formula & method & longitudinal speed of sound [m/s] \\
\hline
Cr (Im-3m, polycrystal, bcc) & experiment & 6622 \\
Ge2Sb2Te5 (film, fcc, 298 K) & experiment & 3190 \\